Experimental results

## Mo (Im-3m, bcc, 293 K)
Lab-measured results
unit cell: a = 3.14 Å

## Bi12SiO20 (I23, cubic, 296 K)
Lab-measured results
unit cell: a = 10.1 Å

## Ca6Nd4(SiO4)6 (apatite)
Lab-measured results
unit cell: a = 9.52 Å, c = 7 Å

## Mg3(H2O)6(B2(OH)6(PO4)2) (lüneburgite, triclinic)
Lab-measured results
unit cell: a = 6.35 Å, b = 9.8 Å, c = 6.3 Å

## Mn42Ti44O14 (Fd-3m, Fe3W3C type (eta-carbide))
Lab-measured results
unit cell: a = 11.23 Å

## Sc2(WO4)3
Lab-measured results
unit cell: a = 9.6 Å, b = 13.33 Å, c = 9.51 Å

## Nd (Im-3m, bcc, high-temperature form, above 863 C)
Lab-measured results
unit cell: a = 4.13 Å

## NH4NO3 (IV, 298 K)
Lab-measured results
unit cell: a = 5.75 Å, b = 5.44 Å, c = 4.94 Å

## LaPtMg (P-62m, ZrNiAl type)
Lab-measured results
unit cell: a = 7.62 Å, c = 4.17 Å

## Fe (Fm-3m, fcc, high-temperature phase, stable 912-1394 C)
Lab-measured results
unit cell: a = 3.65 Å

## GeLiPr (P-62m, modified Fe2P type)
Lab-measured results
unit cell: a = 7.32 Å, c = 4.37 Å

## HAl(UO2)4(PO4)4(H2O)40 (uranospathite, orthorhombic)
Lab-measured results
unit cell: a = 30.02 Å, b = 7.01 Å, c = 7.05 Å